Measured properties

composition	melting point (lab-measured) [°C]
Au	1060